## BiTeBr (indirect gap, above 100 K)
Experimental results
temperature slope of the gap: -0.185 meV/K

## InAs (300 K)
Experimental results
temperature slope of the gap: -0.3 meV/K

## PbTe (300 K)
Experimental results
temperature slope of the gap: 0.4 meV/K

## GaSb (F-43m, zinc blende, 300 K)
Experimental results
temperature slope of the gap: -0.35 meV/K

## AlSb (F-43m, zincblende)
Experimental results
temperature slope of the gap: -0.4 meV/K

## Ge (indirect gap, valence Gamma to conduction L, linear coefficient)
Experimental results
temperature slope of the gap: -0.37 meV/K

## Bi2Te3 (R-3m, trigonal)
Experimental results
temperature slope of the gap: -0.095 meV/K

## InN
Experimental results
temperature slope of the gap: -0.18 meV/K

## GaSb (direct gap, optical absorption, 10 to 300 K)
Experimental results
temperature slope of the gap: -0.37 meV/K

## PtSb2 (Te-doped, resistivity and Hall effect)
Experimental results
temperature slope of the gap: -0.15 meV/K

## CdS (F-43m, zincblende)
Experimental results
temperature slope of the gap: -0.47 meV/K

## GaSb (F-43m, zincblende)
Experimental results
temperature slope of the gap: -0.4 meV/K

## GaSb
Experimental results
temperature slope of the gap: -0.35 meV/K

## Sb2Se3 (Pnma)
Experimental results
temperature slope of the gap: -0.55 meV/K

## LiNbO3 (from shift of absorption edge, optical absorption)
Experimental results
temperature slope of the gap: -0.65 meV/K

## CaF2 (approximate; shift of absorption edge at constant absorption coefficient, above 83 K, vacuum UV absorption)
Experimental results
temperature slope of the gap: -2 meV/K